composition, source, melting point [K]
PbSe (congruent), lab-measured, 1354
SrTiO3 (cubic), lab-measured, 2358